NaF (Fm-3m, NaCl type, to CsCl type (coordination 6 to 8)) by measurement -> transition pressure 27 GPa
NH4F (II, to NH4F III, 298 K) by measurement -> transition pressure 1.1531 GPa